Measurements on KBr yield a spin-orbit splitting of the valence band of 0.5 eV.

Measurements on InSb (n-type) yield a spin-orbit splitting of the valence band of 0.81 eV.

By experiment, one obtains for InSb (cubic, 4.2 K) a spin-orbit splitting of the valence band of 0.85 eV.

Measurements on GaP (F-43m, zincblende) yield a spin-orbit splitting of the valence band of 0.08 eV.

Measurements on ZnTe yield a spin-orbit splitting of the valence band of 0.9 eV.

By experiment, one obtains for InAs (2 K) a spin-orbit splitting of the valence band of 0.37 eV.

By experiment, one obtains for Kr (Fm-3m, fcc) a spin-orbit splitting of the valence band of 0.64 eV.

Measurements on GaAs (298 K) yield a spin-orbit splitting of the valence band of 0.34 eV.

Measurements on Ar (solid) yield a spin-orbit splitting of the valence band of 0.18 eV.

By experiment, one obtains for Si (Fd-3m, diamond) a spin-orbit splitting of the valence band of 0.045 eV.

Measurements on ZnSnAs2 (I-42d, chalcopyrite, from observed transition splittings, crystal field separated) yield a spin-orbit splitting of the valence band of 0.34 eV.

Measurements on AgBr (Fm-3m, rocksalt) yield a spin-orbit splitting of the valence band of 0.54 eV.